Experimental results

[measured] Ru (296 K): Young's modulus = 438 GPa
[measured] W (bcc, along [110]): Young's modulus = 384.6 GPa
[measured] Rh: Young's modulus = 363 GPa
[measured] PbS (polycrystal, cubic, polycrystal average from single-crystal data, 293 K): Young's modulus = 84 GPa
[measured] Pr: Young's modulus = 35 GPa
[measured] Cu (polycrystal, quasistatic, commercial heat-exchanger material, 525 K): Young's modulus = 101 GPa
[measured] BN (polycrystal, pyrolytic, textured, tensile modulus, in the basal plane, 300 K): Young's modulus = 21 GPa
[measured] CuInSe2 (I-42d, chalcopyrite): Young's modulus = 68.8 GPa